- Mg1.834Fe0.166SiO4 (olivine, 298 K): elastic constant C44 (measured) 66.7 GPa
- Be2SiO4 (R-3, phenacite, 298 K): elastic constant C44 (measured) 91.4 GPa
- GaSb (cubic): elastic constant C44 (measured) 43.2 GPa
- Fe (Fm-3m, γ (fcc), adiabatic, approximate, 1428 K): elastic constant C44 (measured) 77 GPa
- Mg (P63/mmc, hcp, 300 K): elastic constant C44 (measured) 16.4 GPa
- Ca(OH)2 (P-3m1, portlandite): elastic constant C44 (measured) 12 GPa
- Cu (500 K): elastic constant C44 (measured) 70.4 GPa
- Ca3Fe2Si3O12 (andradite, garnet, 96 mol% andradite, 298 K): elastic constant C44 (measured) 85 GPa